Measured properties

formula	elastic constant C12 (lab-measured) [GPa]
C (Fd-3m, diamond, 250.2 K)	125